Measured properties

Q: What magnetic order has been measured for DyFeO3 (orthorhombic perovskite, G-type along b axis)?
A: antiferromagnetic.

Q: What magnetic order has been measured for Rh0.98Mn1.04Sb0.98 (F-43m, C1b)?
A: ferromagnetic.

Task: give the experimental result for MnSb2O6 (metastable trigonal P31m).
Answer: magnetic order antiferromagnetic

Task: give the experimental result for Bi0.9Y0.1CrO3 (Pnma, orthorhombic perovskite, with weak ferromagnetism).
Answer: magnetic order antiferromagnetic

Q: What magnetic order has been measured for TbMnO3 (Pnma, orthorhombic, Mn moments, incommensurately modulated along b)?
A: antiferromagnetic.

Q: What magnetic order has been measured for CsCoCl3?
A: antiferromagnetic.

Q: What magnetic order has been measured for DyBa2Cu3O7 (rare-earth moments, k=[1/2,1/2,1/2])?
A: antiferromagnetic.

Q: What magnetic order has been measured for GdB2C2 (tetragonal)?
A: antiferromagnetic.